Reported measurements

Ag (measured at about half the Debye temperature) | measured | Debye temperature 225 K
Nb0.15Ta0.85 | measured | Debye temperature 255 K